{"formula": "KH2PO4 (at 1060 nm, tetragonal, d36)", "source": "measured", "second-harmonic coefficient [pm/V]": 0.43}
{"formula": "LaBGeO5 (at 1064 nm, d11)", "source": "measured", "second-harmonic coefficient [pm/V]": 0.46}
{"formula": "HgS (α, d11)", "source": "measured", "second-harmonic coefficient [pm/V]": 57}
{"formula": "BaTiO3 (at 1064.2 nm, tetragonal, d33)", "source": "measured", "second-harmonic coefficient [pm/V]": 6.8}
{"formula": "LiIO3 (d31)", "source": "measured", "second-harmonic coefficient [pm/V]": 5.6}
{"formula": "ZnSe (d14, scaled to GaAs d14 = 90.1 pm/V)", "source": "measured", "second-harmonic coefficient [pm/V]": 19.1}
{"formula": "CdHg(SCN)4 (at 1064 nm, d36, absolute value, relative to KDP d36)", "source": "measured", "second-harmonic coefficient [pm/V]": 1.4}
{"formula": "KNbO3 (at 1064 nm, d33, relative to quartz d11)", "source": "measured", "second-harmonic coefficient [pm/V]": 20.6}
{"formula": "Se (at 10600 nm, trigonal, class 32, d11)", "source": "measured", "second-harmonic coefficient [pm/V]": 97}
{"formula": "LiNbO3 (at 1064 nm, d33, congruent (Li/Nb = 0.946))", "source": "measured", "second-harmonic coefficient [pm/V]": -27.2}
{"formula": "KB5O8(H2O)4 (d31)", "source": "measured", "second-harmonic coefficient [pm/V]": 0.04}
{"formula": "LiNbO3 (trigonal, d33)", "source": "measured", "second-harmonic coefficient [pm/V]": -27}
{"formula": "AlN (at 1060 nm, d31 (zxx))", "source": "measured", "second-harmonic coefficient [pm/V]": 0.2}
{"formula": "LiIO3 (P63, at 1060 nm, d31)", "source": "measured", "second-harmonic coefficient [pm/V]": -5}
{"formula": "LiB3O5 (at 1060 nm, d32, 298 K)", "source": "measured", "second-harmonic coefficient [pm/V]": 0.85}
{"formula": "LiInS2 (d24)", "source": "measured", "second-harmonic coefficient [pm/V]": 5.9}
{"formula": "RbH2PO4 (at 1060 nm, d36)", "source": "measured", "second-harmonic coefficient [pm/V]": 0.402}
{"formula": "HgS (at 10600 nm, cinnabar, d11)", "source": "measured", "second-harmonic coefficient [pm/V]": 50.3}
{"formula": "AlN (film, at 1064 nm, d33, absolute value, sputtered film deposited at 600 C)", "source": "measured", "second-harmonic coefficient [pm/V]": 1.85}
{"formula": "KNbO3 (at 1313 nm, d31)", "source": "measured", "second-harmonic coefficient [pm/V]": 9.2}
{"formula": "LiNbO3 (at 1064 nm, d22)", "source": "measured", "second-harmonic coefficient [pm/V]": 2.1}
{"formula": "KH2PO4 (at 1060 nm, d36)", "source": "measured", "second-harmonic coefficient [pm/V]": 0.5}
{"formula": "InAs (at 1058 nm, cubic, d14)", "source": "measured", "second-harmonic coefficient [pm/V]": 364}
{"formula": "CdSe (d31)", "source": "measured", "second-harmonic coefficient [pm/V]": 22.5}
{"formula": "AgGaS2 (at 1064 nm, d36)", "source": "measured", "second-harmonic coefficient [pm/V]": 23.36}
{"formula": "LiNbO3 (largest diagonal component, component not named)", "source": "measured", "second-harmonic coefficient [pm/V]": 30}
{"formula": "AgGaGeS4 (at 1060 nm, d31)", "source": "measured", "second-harmonic coefficient [pm/V]": 15}
{"formula": "InSb (at 1060 nm, d14 (xyz))", "source": "measured", "second-harmonic coefficient [pm/V]": 520}
{"formula": "NH4H2PO4 (at 1060 nm, d14 (xyz))", "source": "measured", "second-harmonic coefficient [pm/V]": 0.55}